formula & method & density [g/cm³] \\
\hline
AgHgAsS3 (C2/c, laffittite, calculated from X-ray cell) & experiment & 6.195 \\